ZrO2 (nonstoichiometric compound) was studied experimentally, and its melting point equals 2700 °C. K was studied experimentally, and its melting point equals 63.2 °C. AlCl3 (under own vapour pressure, above 1 atm) was studied experimentally, and its melting point equals 192.4 °C. HfC (fcc) was studied experimentally, and its melting point equals 3700 °C. Na2Cr2O7 (anhydrous salt, after dehydration of dihydrate) was studied experimentally, and its melting point equals 356 °C. Tl4SnSe4 (congruent) was studied experimentally, and its melting point equals 445 °C. As measured, MnSi is found to have a melting point of 1280 °C. As measured, BeO (P63mc, ceramic, wurtzite) is found to have a melting point of 2500 °C.